Laboratory data

| compound | core-level binding energy [eV], lab-measured |
|---|---|
| Fe (L3 (2p3/2), relative to Fermi level, for Fe) | 706.3 |
| Sr (L2 (2p1/2), for Sr) | 2007 |
| Gd (5s, multiplet split, for Gd) | 43.5 |
| NaNO3 (N 1s, referenced to Pt 4f7/2 = 71.1 eV, for N) | 407.3 |
| Yb2O3 (4p1/2, for Yb) | 399 |
| Mg (2s, apparently relative to vacuum level, for Mg) | 92.25 |
| MoO2 (3p3/2, main Mo4+ component, for Mo) | 395.5 |
| Ni (2p3/2, metal under passive film, for Ni) | 852.8 |
| TiO2 (amorphous, film, 2p3/2, hydrated surface film on NiTi, for Ti) | 459.05 |
| Na2S2O3 (2p, peripheral S, for S) | 162.5 |
| Cu2O (film, 2p3/2, oxide layer on copper, for Cu) | 932.5 |
| Zn(OH)2 (Zn 2p3/2, for Zn) | 1021.8 |